Reported measurements

## CaZrO3 (298 K)
Measured results
standard entropy: 100.08 J/(mol K)

## TaF5 (298 K)
Measured results
standard entropy: 171.5 J/(mol K)

## CdF2 (298 K)
Measured results
standard entropy: 83.6 J/(mol K)

## La2O3 (298 K)
Measured results
standard entropy: 127.32 J/(mol K)

## BaCl2(H2O) (298.15 K)
Measured results
standard entropy: 170 J/(mol K)

## KAlSi2.2O6.4(H2O)1.89 (merlinoite, 298.15 K)
Measured results
standard entropy: 348 J/(mol K)

## K2O (Fm-3m, cubic C1 type, 298 K)
Measured results
standard entropy: 98.3 J/(mol K)

## Fe (298 K)
Measured results
standard entropy: 27.15 J/(mol K)

## U3Si2 (tetragonal, 298 K)
Measured results
standard entropy: 197.5 J/(mol K)

## PbI2 (298 K)
Measured results
standard entropy: 174.9 J/(mol K)

## ZnO (298 K)
Measured results
standard entropy: 43.67 J/(mol K)

## Eu2O3 (monoclinic, 298 K)
Measured results
standard entropy: 146 J/(mol K)

## Ce2S3 (I-43d, D7_3 type, cubic, 298 K)
Measured results
standard entropy: 180.3 J/(mol K)

## UO3 (hexagonal, 298 K)
Measured results
standard entropy: 98.7 J/(mol K)

## Na2CrO4 (orthorhombic, 298 K)
Measured results
standard entropy: 176.6 J/(mol K)

## NaOH (298 K)
Measured results
standard entropy: 65 J/(mol K)

## Ag2CrO4 (Pnma, orthorhombic, 298.15 K)
Measured results
standard entropy: 217.6 J/(mol K)

## KCN (cubic, 298 K)
Measured results
standard entropy: 127.8 J/(mol K)

## V (cubic)
Measured results
standard entropy: 29 J/(mol K)

## Al2SiO5 (sillimanite, 298 K)
Measured results
standard entropy: 96.19 J/(mol K)

## MnB2 (298 K)
Measured results
standard entropy: 34.5 J/(mol K)

## Be (298 K)
Measured results
standard entropy: 9.4 J/(mol K)

## Cs2SO4 (Pnma, II, 298.15 K)
Measured results
standard entropy: 211.88 J/(mol K)

## Au (cubic, 298.15 K)
Measured results
standard entropy: 48 J/(mol K)

## CuSO4 (298 K)
Measured results
standard entropy: 107.6 J/(mol K)

## FeBr3 (hexagonal)
Measured results
standard entropy: 184 J/(mol K)

## BiI3 (298 K)
Measured results
standard entropy: 224.7 J/(mol K)